{"formula": "MnCr2O4 (spinel)", "source": "experimental", "Curie temperature [K]": 52.5}
{"formula": "GdCo4B", "source": "experimental", "Curie temperature [K]": 505}
{"formula": "Fe0.512Ni0.488 (textured {100}<100>)", "source": "experimental", "Curie temperature [K]": 773}
{"formula": "Gd2Co7", "source": "experimental", "Curie temperature [K]": 762}
{"formula": "La0.75Ca0.25MnO3 (polycrystal, sol-gel, 300 nm grain size)", "source": "experimental", "Curie temperature [K]": 224}
{"formula": "YCo4B", "source": "experimental", "Curie temperature [K]": 377}
{"formula": "Fe2O3 (γ (maghemite), ferrimagnetic Neel temperature, undoped)", "source": "experimental", "Curie temperature [K]": 850}
{"formula": "CaFe0.5Re0.5O3", "source": "experimental", "Curie temperature [K]": 538}
{"formula": "Co (Fm-3m, fcc)", "source": "experimental", "Curie temperature [K]": 1404}
{"formula": "GdCo9Si2", "source": "experimental", "Curie temperature [K]": 483}
{"formula": "GdOs4P12 (Im-3, filled skutterudite)", "source": "experimental", "Curie temperature [K]": 5}
{"formula": "Y2Co17", "source": "experimental", "Curie temperature [K]": 1176}
{"formula": "MnTa3S6", "source": "experimental", "Curie temperature [K]": 70}
{"formula": "MgFe2O4 (Fd-3m, spinel, depends on inversion degree, lower-magnetisation sample)", "source": "experimental", "Curie temperature [K]": 578}
{"formula": "ErCo2H3.5 (Fd-3m, MgCu2 type)", "source": "experimental", "Curie temperature [K]": 25}
{"formula": "Fe0.021Sn0.979S2 (approximate; Fe-doped SnS2)", "source": "experimental", "Curie temperature [K]": 31}
{"formula": "La2Co14B (powder)", "source": "experimental", "Curie temperature [K]": 955}
{"formula": "Fe (high-purity iron)", "source": "experimental", "Curie temperature [K]": 1043}
{"formula": "Fe1.45Ti0.55O3 (ceramic, ilmenite-hematite solid solution, nominal composition)", "source": "experimental", "Curie temperature [K]": 610}
{"formula": "MnFeP0.45As0.55", "source": "experimental", "Curie temperature [K]": 306}
{"formula": "Ni (precipitates in KNiF3 sample)", "source": "experimental", "Curie temperature [K]": 634}
{"formula": "NdMn2Ge1.6Si0.4 (I4/mmm, polycrystal, ThCr2Si2 type, intralayer antiferromagnetic to canted ferromagnetic, approximate)", "source": "experimental", "Curie temperature [K]": 330}
{"formula": "La0.9Ba0.1MnO3 (film, approximate, epitaxial film 15-30 nm thick on doped SrTiO3(001))", "source": "experimental", "Curie temperature [K]": 300}
{"formula": "Cd0.1Fe1.9SnS4", "source": "experimental", "Curie temperature [K]": 338}